Reported measurements

XeF5PtF6 (mean within XeF5+ cation, for Xe-F) | measured | bond length 1.89 Å
Ba0.6K0.4BiO3 (Pm-3m, cubic perovskite, for Bi-O, 300 K) | measured | bond length 2.14 Å